Laboratory data

Pb2O3 (monoclinic, Pb(IV)-O, mean, for Pb-O) by measurement -> bond length 2.18 Å